SmS (Fm-3m, 4f-5d transition, approximate) | measured | band gap 0.2 eV
Rb0.69Pb3.68Bi11.31Se21 (monoclinic) | measured | band gap 0.62 eV